Values from experiment

Experiments find that BiCoO3 (perovskite) has a Néel temperature of 470 K.